According to lab measurements, Te (4d, for Te) has a core-level binding energy of 40.26 eV.

According to lab measurements, Ta (4d5/2, for Ta) has a core-level binding energy of 226.4 eV.

In the laboratory, SrF2 (3d5/2, for Sr) shows a core-level binding energy of 134 eV.

According to lab measurements, LiF (1s, relative to vacuum level, for F) has a core-level binding energy of 689 eV.

According to lab measurements, ZnO (film, 1s, C 1s at 284.8 eV, for O) has a core-level binding energy of 529.79 eV.

In the laboratory, Si ((001) face, 2p3/2, relative to valence band maximum, H-terminated surface, for Si) shows a core-level binding energy of 98.7 eV.

In the laboratory, PbO2 (film, 4f7/2, for Pb) shows a core-level binding energy of 138.4 eV.

In the laboratory, Bi4Ti3O12 (ceramic, 2p3/2, C 1s reference 284.6 eV, for Ti) shows a core-level binding energy of 459 eV.

In the laboratory, LiBF4 (Li 1s, for Li) shows a core-level binding energy of 58 eV.

In the laboratory, Fe3O4 (3p, one of two maxima, mixed Fe2+ and Fe3+, for Fe) shows a core-level binding energy of 56 eV.

In the laboratory, KI (4s, relative to conduction band bottom, for I) shows a core-level binding energy of 189.5 eV.

In the laboratory, FeO (Fe 2p1/2, component in corrosion layer on steel, for Fe) shows a core-level binding energy of 723 eV.

In the laboratory, Mn4B (powder, 3p, C 1s at 284 eV, for Mn) shows a core-level binding energy of 49.7 eV.

In the laboratory, ZnS (sphalerite, 3s, C 1s at 285 eV, for Zn, 298 K) shows a core-level binding energy of 139.8 eV.

According to lab measurements, Mn (2p3/2 (L3), for Mn) has a core-level binding energy of 639 eV.

According to lab measurements, Os (4d3/2, for Os) has a core-level binding energy of 290 eV.

According to lab measurements, Ta (4f5/2, for Ta) has a core-level binding energy of 23.49 eV.

In the laboratory, (In0.60Ga0.40)2O3 (film, 3d5/2, for In) shows a core-level binding energy of 444.35 eV.

In the laboratory, Li2Si2O5 (O 1s, non-bridging oxygen, crystalline, C 1s at 284.8 eV, for O) shows a core-level binding energy of 530.7 eV.

In the laboratory, FeSO4 (2p, for Fe) shows a core-level binding energy of 712.1 eV.

In the laboratory, CsI (3d5/2, for Cs) shows a core-level binding energy of 723.6 eV.

According to lab measurements, FeOOH (Fe 2p3/2, for Fe) has a core-level binding energy of 711.2 eV.

According to lab measurements, NiOOH (γ, 1s, for O) has a core-level binding energy of 531 eV.

According to lab measurements, Ce2O3 (3d3/2, main peak, oxidised Ce foil surface, for Ce) has a core-level binding energy of 904.3 eV.

In the laboratory, Ti (L2, for Ti) shows a core-level binding energy of 461 eV.

In the laboratory, C59N (dimer (C59N)2 heterofullerene, 1s, for C) shows a core-level binding energy of 285.2 eV.

In the laboratory, Zn(OH)2 (Zn 2p3/2, for Zn) shows a core-level binding energy of 1021.8 eV.

In the laboratory, K3Mn(CN)6 (2p3/2, for Mn) shows a core-level binding energy of 641.7 eV.

According to lab measurements, CdTe ((100) face, 4d5/2, relative to valence band top, for Cd) has a core-level binding energy of 10.175 eV.

In the laboratory, Cu (2p3/2, calibration reference, for Cu) shows a core-level binding energy of 932.67 eV.

According to lab measurements, CaSO4 (1s, whiskers, survey spectrum, for O) has a core-level binding energy of 532 eV.

According to lab measurements, MnS (2p3/2, for Mn) has a core-level binding energy of 640.5 eV.